Experimental results

In the laboratory, CaAl2Si4O12(H2O)2 (wairakite, tetragonal cell) shows a unit cell of a = 13.69 Å, c = 13.56 Å.
According to lab measurements, Cs2WCl6 (Fm-3m, powder, K2PtCl6 type) has a unit cell of a = 10.27 Å.
According to lab measurements, TaCl5 (monoclinic) has a unit cell of a = 18.3 Å, b = 17.98 Å, c = 5.89 Å.
According to lab measurements, La1.85Sr0.15CuO4 (bulk) has a unit cell of a = 3.78 Å, c = 13.23 Å.
According to lab measurements, Mg14Si5O24 (anhydrous B, Pmcb setting) has a unit cell of a = 5.87 Å, b = 14.18 Å, c = 10.05 Å.
According to lab measurements, EuI2 (monoclinic) has a unit cell of a = 7.62 Å, b = 8.23 Å, c = 7.88 Å.
According to lab measurements, Am (α, La type, 293 K) has a unit cell of a = 3.47 Å, c = 11.24 Å.
In the laboratory, EuPd3 (Pm-3m, Cu3Au type) shows a unit cell of a = 4.1 Å.
According to lab measurements, Ho2PbS4 (orthorhombic) has a unit cell of a = 11.89 Å, b = 14.25 Å, c = 4.01 Å.
According to lab measurements, BaRuO3 (ceramic, 4H) has a unit cell of a = 5.73 Å, c = 9.5 Å.
According to lab measurements, PrVO3 (GdFeO3 type) has a unit cell of a = 5.48 Å, b = 5.54 Å, c = 7.76 Å.
In the laboratory, Cr2B3 (orthorhombic) shows a unit cell of a = 3.03 Å, b = 18.11 Å, c = 2.95 Å.
In the laboratory, Sr (Fm-3m, α, fcc, 298 K) shows a unit cell of a = 6.08 Å.
In the laboratory, IrB1.35 (IrB1.35 type, monoclinic) shows a unit cell of a = 10.53 Å, b = 2.91 Å, c = 6.1 Å.
In the laboratory, CuGaS2 (I-42d, film, chalcopyrite) shows a unit cell of a = 5.35 Å.
According to lab measurements, Ta6Cl15 (Ia-3d) has a unit cell of a = 20.28 Å.